Laboratory data

In the laboratory, InAs0.4Sb0.6 (cubic, melt-grown and zone refined) shows a unit cell of a = 6.34 Å.

In the laboratory, Al2CO (wurtzite-type) shows a unit cell of a = 3.17 Å, c = 5.06 Å.

In the laboratory, Na2WTe4O12 shows a unit cell of a = 17.348 Å, b = 5.776 Å, c = 11.269 Å.

According to lab measurements, TmRhSn (P-62m, Fe2P type) has a unit cell of a = 7.534 Å, c = 3.67 Å.

According to lab measurements, HgI2 (β) has a unit cell of a = 4.67 Å, b = 13.76 Å, c = 7.32 Å.

In the laboratory, NbCo2 (Fd-3m, MgCu2 type) shows a unit cell of a = 6.755 Å.

In the laboratory, CaAl2Si2O8 (anorthite) shows a unit cell of c = 14.3 Å.

In the laboratory, ZrRe2 (P63/mmc, MgZn2 type (C14)) shows a unit cell of a = 5.262 Å, c = 8.593 Å.

According to lab measurements, GaTe (film, monoclinic, 298 K) has a unit cell of a = 17.355 Å, b = 10.442 Å, c = 4.069 Å.

In the laboratory, Mo5Si3 (tI32) shows a unit cell of a = 9.62 Å.

In the laboratory, Pt3.4O4 (Pm-3n, NaxPt3O4 type) shows a unit cell of a = 5.612 Å.

According to lab measurements, Mo3Re (Pm-3n, β-W type, at 22.3 at.% Re) has a unit cell of a = 5.018 Å.

According to lab measurements, La4Ge3Se4S8 (rhombohedral) has a unit cell of a = 19.668 Å, c = 8.195 Å.

According to lab measurements, Cu7.93GeS5.93Cl0.07 (orthorhombic) has a unit cell of a = 7.039 Å, b = 6.968 Å, c = 9.868 Å.

In the laboratory, AgBiTe2 (Fm-3m, high-temperature phase, rock salt, 298 K) shows a unit cell of a = 6.155 Å.

In the laboratory, NiAs (P63mc, NiAs type) shows a unit cell of a = 3.602 Å, c = 5.009 Å.

In the laboratory, MnPd(CN)6 (cubic Prussian Blue type) shows a unit cell of a = 10.75 Å.

In the laboratory, MnPd (Pm-3m, β, CsCl type, approximate) shows a unit cell of a = 3.16 Å.

In the laboratory, RhSi (P213) shows a unit cell of a = 4.686 Å.

According to lab measurements, Mn2TiO4 (Fd-3m, ceramic, cubic spinel, as sintered) has a unit cell of a = 8.68 Å.

According to lab measurements, CoZnTiO4 (Fd-3m, ceramic, spinel) has a unit cell of a = 8.445 Å.

According to lab measurements, MoO3 (α (molybdite)) has a unit cell of a = 13.94 Å.

In the laboratory, ZrAl2 (P63/mmc, Zn2Mg type) shows a unit cell of a = 5.282 Å, c = 8.748 Å.

According to lab measurements, Tl2Mo6Se6 (P63/m, Tl2Mo6Se6 type) has a unit cell of a = 8.94 Å.